composition & method & density [g/cm³] \\
\hline
TeO2 (288 to 298 K) & experiment & 5.89 \\
Cr3C2 (Pnma, Cr3C2 type, orthorhombic) & experiment & 6.74 \\